Measured properties

MgAl2.4O4.6 (for O, 1774 to 1989 K) by measurement -> activation energy of diffusion 443 kJ/mol
Al (chemical diffusion, alpha-phase solid solution, for Li, 673 to 873 K) by measurement -> activation energy of diffusion 119.2 kJ/mol
Ti3Al (P63/mmc, α2, DO19, for Ti) by measurement -> activation energy of diffusion 288 kJ/mol
Ni (Fm-3m, fcc, for H) by measurement -> activation energy of diffusion 39.9 kJ/mol
Fe0.931Ti0.069 (for Fe, 1273 to 1673 K) by measurement -> activation energy of diffusion 208.9 kJ/mol
Mg2SiO4 (olivine, for O, along [010]) by measurement -> activation energy of diffusion 370 kJ/mol
SiO2 (amorphous, molecular hydrogen diffusion in silica glass, for H2) by measurement -> activation energy of diffusion 43.5 kJ/mol
Co65Cr9Ni26 (polycrystal, for Co, 1373 to 1623 K) by measurement -> activation energy of diffusion 301.9 kJ/mol
CdO (nominally dry, for O) by measurement -> activation energy of diffusion 248 kJ/mol
Fe (Fm-3m, polycrystal, γ, for Cr, 1233 to 1669 K) by measurement -> activation energy of diffusion 291.8 kJ/mol
Fe (γ, chemical diffusion, solid solution range, for S, 1473 to 1625 K) by measurement -> activation energy of diffusion 223.6 kJ/mol
ZrSiO4 (zircon, for He) by measurement -> activation energy of diffusion 168 kJ/mol